WSi2 (C11, tetragonal) by measurement -> unit cell a = 3.211 Å, c = 7.829 Å
CdLa2O2Se2 (tetragonal) by measurement -> unit cell c = 18.613 Å
Na6Mg2(SO4)(CO3)4 (Fd-3, tychite) by measurement -> unit cell a = 13.9 Å
Tl2O3 (cubic) by measurement -> unit cell a = 10.543 Å